## UAsSe
Experimental results
magnetic order: ferromagnetic

## CrSe (film, ultrathin CVD-grown flakes)
Experimental results
magnetic order: ferromagnetic